Ag | experimental | work function 4.43 eV
Co (polycrystal, preferred literature value) | experimental | work function 4.7 eV
UB4 | experimental | work function 3.4 eV
Fe | experimental | work function 4.6 eV
Ti | experimental | work function 4.16 eV
Mg (polycrystal) | experimental | work function 3.68 eV
Sb | experimental | work function 4.47 eV
C (monolayer, graphene, single-layer graphene, approximate) | experimental | work function 4.5 eV
W (thermionic, paired with emission constant A) | experimental | work function 4.52 eV
Te (listed as electronic, not thermal, work function) | experimental | work function 4.95 eV
Mo (clean surface) | experimental | work function 4.3 eV
WSi2 (approximate, effective thermionic, 1350 to 1610 K) | experimental | work function 4.62 eV
Cr (clean surface in vacuum) | experimental | work function 4.5 eV
Bi (R-3m, α-As type) | experimental | work function 4.3 eV
C (graphite) | experimental | work function 5 eV
Ir ((110) face, fcc, region around the pole) | experimental | work function 5 eV